{"formula": "CdSe (F-43m, sphalerite type, for Cd-Se)", "source": "lab-measured", "bond length [Å]": 2.6}
{"formula": "KMo5O15(OH)(H2O)2 (P63/m, shorter of two K-O distances, for K-O)", "source": "lab-measured", "bond length [Å]": 2.92}
{"formula": "Ni48Ge52 (amorphous, for Ge-Ni, 298 K)", "source": "lab-measured", "bond length [Å]": 2.29}
{"formula": "MgBr2 (P-3m1, CdI2 type, for Mg-Br)", "source": "lab-measured", "bond length [Å]": 2.7}